Reported measurements

- Dy2BaNiO5: magnetic order (measured) antiferromagnetic
- NiSeO4 (Cmcm, orthorhombic): magnetic order (measured) antiferromagnetic
- Tm2O2SO4 (orthorhombic): magnetic order (measured) antiferromagnetic
- Dy (below 85 K, easy direction in basal plane): magnetic order (measured) ferromagnetic